formula	transition pressure (lab-measured) [GPa]
DyAs (Fm-3m, NaCl type, to CsCl-type structure, 298 K)	48
Fe0.685Ni0.315 (fcc, magnetic transition, high-moment to low-moment state, not structural, 4.2 K)	5.8
Pr (oC4-U type, to oP4, 298 K)	147
AlN (P63mc, wurtzite, to rock salt, 298 K)	23
ZrSiO4 (I41/amd, zircon, to scheelite-type structure, 1173 K)	12
KHSO4 (between modifications I and IV, 491.6 K)	0.29
Bi (resistance-jump transition used as pressure calibration point)	2.5
Sb2O3 (Fd-3m, senarmontite, to valentinite, 298 K)	0.98
KHSO4 (between modifications II and IV, 473 K)	0.18
Ge38Sb8I8 (to amorphous, pressure of completion)	50
Tl (P63/mmc, hcp, to fcc, 298 K)	3.7
NaBrO3 (443 K)	1.7
YbSe (isostructural (isomorphic) transition)	15
Y (R-3m, hR3-Sm type, to dhcp hP4-La type, 298 K)	25
ZnO (P63mc, wurtzite, to NaCl structure, half transformed, increasing pressure)	8.7
AlAs (F-43m, zincblende, to NiAs structure, on pressure increase, 298 K)	13
CaSiO3 (wollastonite, to walstromite structure, approximate)	3
NiI2 (insulator to metal (Mott) transition, electronic)	19
Fe2TiO4 (cubic spinel, to tetragonal, approximate)	8
CsMnO4 (II, to III, 373 K)	3.9
RbBr (Fm-3m, NaCl type, to CsCl structure, 293 to 473 K)	0.49
ZnS (sphalerite or wurtzite to halite structure, 298 K)	15
Gd (R-3m, α-Sm type, to double hcp)	6.5
Gd (to hR9)	1.5
TlS (I4/mcm, TlS I, TlSe type, to CsCl type, from metastable TlS I)	24
Cd0.9Mn0.1Te (F-43m, powder, zincblende, to rocksalt (B1))	3
KClO3 (473 K)	0.76
Sb2O3 (Pccn, β, second-order transition, Ne medium)	7
Cd0.9Mn0.1Te (F-43m, zincblende, to rock-salt (B1) structure)	3.3
Fe2O3 (high-pressure perovskite or Rh2O3(II) type, to CaIrO3-type structure, approximate)	50
GaN (P63mc, wurtzite, to NaCl structure)	50
Ce (α', to body-centred tetragonal, probably on increasing pressure, 298 K)	12